Reported measurements

Ru(NH3)6I2 (for Ru-N) | experimental | bond length 2.144 Å
NbO2 (rutile type, the four equal bonds of the octahedron, for Nb-O) | experimental | bond length 2.079 Å
SmOBr (P4/nmm, PbFCl type, for Sm-O) | experimental | bond length 2.346 Å
BaCO3 (Pnma, witherite, average, for C-O) | experimental | bond length 1.287 Å
KF (for K-F) | experimental | bond length 2.66 Å
In2Se3 (α, hexagonal layer structure, octahedral In, for In-Se) | experimental | bond length 2.95 Å
Ca2B6O11(H2O)5 (colemanite, phase I, hydroxyl O(5)-H(54), site D, for O-H, 296 K) | experimental | bond length 1.04 Å
Sn (diamond, for Sn-Sn) | experimental | bond length 2.8 Å
BaAg2SnSe4 (I222, for Ag-Se) | experimental | bond length 2.91 Å
BaFe12O19 (P63/mmc, magnetoplumbite, trigonal bipyramidal split-site Fe(2)-O(1), shorter distance, for Fe-O) | experimental | bond length 2.17 Å
Ag3BO3 (R32, for B-O) | experimental | bond length 1.363 Å
PbTe (Fm-3m, NaCl type, for Pb-Te) | experimental | bond length 3.24 Å
HgSb4S8 (C2/c, within S2 group, for S-S) | experimental | bond length 2.06 Å
Co3(AsO4)2 (P21/c, shortest Co-O at Co(1) site, for Co-O) | experimental | bond length 1.991 Å
ErRh4B4 (P42/nmc, primitive tetragonal, for Rh-Rh) | experimental | bond length 2.634 Å
Dy7C2I12 (R-3, shortest Dy-Dy distance in disordered cluster, for Dy-Dy) | experimental | bond length 3.3313 Å
ThCl4 (I41/amd, β, for Th-Cl) | experimental | bond length 2.72 Å
Pt (fcc, for Pt-Pt, 298 K) | experimental | bond length 2.8 Å
Ag (for Ag-Ag) | experimental | bond length 2.88 Å
Mn2O3 (Pbca, orthorhombically distorted bixbyite, average around Mn(3) site, for Mn-O) | experimental | bond length 2.043 Å
NaGdF4 (P-6, hexagonal β, mixed Gd/Na site 1f, three nearest F, for Gd-F) | experimental | bond length 2.362 Å
Cu(NH3)4SeO4 (third of four Se-O bonds, for Se-O) | experimental | bond length 1.638 Å
BaLaGa3O7 (P-421m, tetragonal, Ga-II to O-I site, for Ga-O) | experimental | bond length 1.859 Å
AlB2 (P6/mmm, AlB2 type (C32), for B-B) | experimental | bond length 1.737 Å